Measured properties

LaIr3B2 (P6/mmm, CeCo3B2 type) | lab-measured | unit cell a = 5.543 Å, c = 3.116 Å
CdThF6 (P-3c1, LaF3 type) | lab-measured | unit cell a = 6.963 Å, c = 7.109 Å
Pb10(PO4)6O (apatite, superstructure with doubled c axis) | lab-measured | unit cell a = 9.826 Å
CrAlF5 (monoclinic, 298 K) | lab-measured | unit cell a = 7.58 Å, b = 7.46 Å, c = 7.25 Å
Y2SiO5 (monoclinic C2/c) | lab-measured | unit cell a = 10.41 Å, b = 6.72 Å, c = 12.49 Å
EuF3 (P-3c1, powder, tysonite type) | lab-measured | unit cell a = 6.919 Å, c = 7.09 Å
Rb2MnF4 (I4/mmm, K2NiF4 type, 300 K) | lab-measured | unit cell c = 13.888 Å
CuZn2GaSe4 (F-43m, sphalerite) | lab-measured | unit cell a = 5.64 Å
NiFe2O4 (Fd-3m, ceramic, spinel, ferrite phase in PZT composite) | lab-measured | unit cell a = 8.32 Å
Eu2AlO3N (tetragonal) | lab-measured | unit cell a = 3.682 Å, c = 12.38 Å
K3Rh(NO2)6 (J2_1 or related) | lab-measured | unit cell a = 10.63 Å
Mo2C (hexagonal) | lab-measured | unit cell a = 3.002 Å, c = 4.724 Å
Cu2FeSnS4 (tetragonal (stannite)) | lab-measured | unit cell a = 5.434 Å
KAl3(SO4)2(OH)6 (R3m, alunite) | lab-measured | unit cell a = 6.96 Å, c = 17.35 Å
OsTe2 (Pa-3, C2) | lab-measured | unit cell a = 6.425 Å
Ba8In16Ge30 (clathrate type I, 298 K) | lab-measured | unit cell a = 11.146 Å
Ru2Ge3 (orthorhombic, Pbcn setting) | lab-measured | unit cell a = 11.436 Å, b = 9.238 Å, c = 5.716 Å
Ba0.89Ir4P12 (Im-3, filled skutterudite) | lab-measured | unit cell a = 8.107 Å
Cs4Co3F10 | lab-measured | unit cell a = 6.214 Å, b = 14.513 Å, c = 13.892 Å
Ca(Pr0.5Nb0.5)O3 (perovskite, monoclinic) | lab-measured | unit cell a = 4.06 Å, b = 4.05 Å, c = 4.06 Å
Zr5Si3 (P63/mcm, D8_8) | lab-measured | unit cell a = 7.89 Å, c = 5.56 Å
TiFe2 (P63/mmc, C14 (MgZn2 type), 298 K) | lab-measured | unit cell c = 7.836 Å
LiC6 (Li-Li repeat distance along c, stage 1 graphite intercalation compound) | lab-measured | unit cell c = 3.7 Å
BaGa2SnSe6 (trigonal) | lab-measured | unit cell a = 10.145 Å, c = 9.249 Å